Measured properties

Mg2P2O7 (at 589 nm, middle principal value) by measurement -> refractive index 1.6
ZnO (at 2000 nm, hexagonal, along c) by measurement -> refractive index 1.9
NaB3O5(H2O)2 (at 589 nm, ameghinite, middle principal value) by measurement -> refractive index 1.5
Mg3Si4O10(OH)2 (at 589 nm, talc, anisotropic crystal) by measurement -> refractive index 1.6
Nb0.67Ti0.33 (at 3000 nm, annealed 1200 C) by measurement -> refractive index 6.1
As2S3 (amorphous, at 600 nm) by measurement -> refractive index 2.6
BaMn2FeO(Si2O7)(OH) (at 589 nm, orthoericssonite, natural, Sweden, greatest principal value) by measurement -> refractive index 1.9
CaMgSiO4 (at 589 nm, monticellite, least principal value) by measurement -> refractive index 1.6
NH4HSO4 (at 589 nm, orthorhombic, least principal value) by measurement -> refractive index 1.5
LiSrAlF6 (P-31c, Cr3+-doped laser crystal, along c) by measurement -> refractive index 1.4
Na (film, at 578 nm, vacuum deposited) by measurement -> refractive index 0.027
Mg5(SiO4)2F2 (at 589 nm, chondrodite, greatest principal value) by measurement -> refractive index 1.6